Researchers measured Fe0.60Ni0.40 (paramagnetic-state modulus) and found that its shear modulus is 72 GPa.
When ZnTe (F-43m) is measured, the shear modulus is 23.5 GPa.
Researchers measured Na0.35Bi0.35Sr0.3TiO3 (ceramic, cubic perovskite, over 95% dense, 298 K) and found that its shear modulus is 58.77 GPa.
Researchers measured Ag (298 K) and found that its shear modulus is 26 GPa.
When CaGeO3 (perovskite, isotropic aggregate) is measured, the shear modulus is 109 GPa.
Researchers measured Al (fcc, 298 K) and found that its shear modulus is 26.11 GPa.
When Au (cast) is measured, the shear modulus is 29.1 GPa.
When KAlSi3O8 (orthoclase, isotropic mean value for mineral) is measured, the shear modulus is 24.2 GPa.
Researchers measured Ni76P24 (amorphous) and found that its shear modulus is 33.5 GPa.
When Mg (298 K) is measured, the shear modulus is 16.3 GPa.
When Al0.95Mg0.05 (polycrystal, Al-4.5 mass% Mg alloy plate, 303 K) is measured, the shear modulus is 26.36 GPa.
Researchers measured Cu (Fm-3m, fcc, annealed) and found that its shear modulus is 46.4 GPa.
Researchers measured CaSO4(H2O)2 (gypsum, Voigt-Reuss-Hill average, 298 K) and found that its shear modulus is 15.7 GPa.
When Ag (Fm-3m, fcc (A1), 298 K) is measured, the shear modulus is 30.2 GPa.
Researchers measured Zn (polycrystal) and found that its shear modulus is 38.6 GPa.
When Rb (Im-3m, bcc, annealed, 298 K) is measured, the shear modulus is 0.91 GPa.
When Fe (torsion about the rod axis, along [111]) is measured, the shear modulus is 61 GPa.
When Rh (Fm-3m, fcc) is measured, the shear modulus is 149 GPa.
Researchers measured Pb(Mg0.3333Nb0.6667)0.67Ti0.33O3 (Hill average from multidomain crystal constants, tentative data) and found that its shear modulus is 27 GPa.
Researchers measured Ni (quasi-isotropic, 298 K) and found that its shear modulus is 81.03 GPa.
Researchers measured Ca5(PO4)3F (powder, apatite, natural mineral, isotropic compact, extrapolated from high pressure to full density) and found that its shear modulus is 46.4 GPa.
When RbI (polycrystal, 298 K) is measured, the shear modulus is 4.9 GPa.
Researchers measured Al (face-centered cubic) and found that its shear modulus is 26.6 GPa.
When Al (polycrystal, cast, 99% Al) is measured, the shear modulus is 28 GPa.